Measurements on Rb2O yield a cohesive energy of 2.58 eV per atom.
By experiment, one obtains for Er (0 K) a cohesive energy of 3.3 eV per atom.
Measurements on Ta (standard enthalpy of sublimation) yield a cohesive energy of 8.08 eV per atom.
By experiment, one obtains for BaF2 a cohesive energy of 5.297 eV per atom.
Measurements on Ta yield a cohesive energy of 8.09 eV per atom.
By experiment, one obtains for RbF (Fm-3m, rock salt) a cohesive energy of 3.55 eV per atom.
Measurements on P4 (P4, atomisation enthalpy at 298 K, 298 K) yield a cohesive energy of 3.26 eV per atom.
By experiment, one obtains for Ni (corrected to 0 K, 0 K) a cohesive energy of 4.44 eV per atom.
By experiment, one obtains for CdSe a cohesive energy of 2.46 eV per atom.
Measurements on Be (sublimation energy) yield a cohesive energy of 3.33 eV per atom.
By experiment, one obtains for Au a cohesive energy of 3.81 eV per atom.
Measurements on AgBr yield a cohesive energy of 2.55 eV per atom.
Measurements on Hf (0 K) yield a cohesive energy of 6.35 eV per atom.
By experiment, one obtains for Li a cohesive energy of 1.63 eV per atom.
Measurements on I (atomisation enthalpy at 298 K, 298 K) yield a cohesive energy of 1.1065 eV per atom.
Measurements on WO2 (atomization enthalpy at 298 K, from measured heats, 298 K) yield a cohesive energy of 6.63 eV per atom.